Measured properties

Researchers measured SmF3 (at 589 nm, only one index listed) and found that its refractive index is 1.595.